Band gap
- PtFe: 0 eV
- CePt4Ge12: 0 eV